composition	density (lab-measured) [g/cm³]
CaMg(CO3)2 (R-3, dolomite, mineral specific gravity)	2.8
AgOCN	4.09
BeAl2O4 (chrysoberyl, specific gravity, natural mineral)	3.73
LiOH (P4/nmm)	1.46
PbClF (P4/nmm, matlockite)	7.05
SmF2 (293 K)	6.16
Ti (293 K)	4.55
Th (Im-3m, bcc, high-temperature phase, stable 1360-1750 C)	11.1